Q: What density has been measured for C (diamond, transparent diamond)?
A: 3.52 g/cm³.

Q: What density has been measured for CsCdGdSe3 (153 K)?
A: 5.621 g/cm³.

Task: give the experimental result for MnSi.
Answer: density 5.85 g/cm³

Q: What density has been measured for S (298 K)?
A: 2.09 g/cm³.

Q: What density has been measured for KCr(SO4)2(H2O)12 (alum)?
A: 1.817 g/cm³.

Task: give the experimental result for W (β, cubic).
Answer: density 18.97 g/cm³

Task: give the experimental result for Mg3Si2O5(OH)4 (chrysotile, monoclinic, natural mineral fibre).
Answer: density 2.5 g/cm³

Q: What density has been measured for Th (initial density of shock samples)?
A: 11.68 g/cm³.

Q: What density has been measured for Ca2Al(AlSi3O10)(OH)2 (prehnite, specific gravity of mineral)?
A: 2.9 g/cm³.

Task: give the experimental result for TlAl(SO4)2(H2O)12 (alum).
Answer: density 2.329 g/cm³

Q: What density has been measured for Mg0.9000Li0.1000 (hexagonal, 298 K)?
A: 1.6497 g/cm³.

Q: What density has been measured for NH4HSO4 (293 K)?
A: 1.78 g/cm³.

Task: give the experimental result for ZrSiO4 (ceramic, zircon, true specific gravity, refractory brick).
Answer: density 4.6 g/cm³

Task: give the experimental result for BN (hexagonal, graphite-like).
Answer: density 2.29 g/cm³

Q: What density has been measured for Cr (polycrystal, wire or filament)?
A: 7.2 g/cm³.

Q: What density has been measured for CdGeAs2 (amorphous, 298 K)?
A: 5.35 g/cm³.

Task: give the experimental result for HfC (NaCl type, theoretical (from lattice)).
Answer: density 12.7 g/cm³

Q: What density has been measured for PaCl4 (I41/amd, ThCl4 type, body-centred tetragonal, X-ray density)?
A: 4.72 g/cm³.

Q: What density has been measured for K2SiF6 (Fm-3m, hieratite, from unit cell)?
A: 2.719 g/cm³.

Q: What density has been measured for LiBa4(BN2)3 (cubic)?
A: 4.564 g/cm³.

Q: What density has been measured for HgI2 (tetragonal, X-ray density)?
A: 6.364 g/cm³.

Task: give the experimental result for Al2O3 (ruby, natural gemstone, Cr-containing).
Answer: density 4.01 g/cm³

Task: give the experimental result for Cu2O (cuprite, average for natural mineral samples).
Answer: density 5.92 g/cm³

Q: What density has been measured for NaBeSi3O7(OH) (C2/c, eudidymite, X-ray density from cell)?
A: 2.57 g/cm³.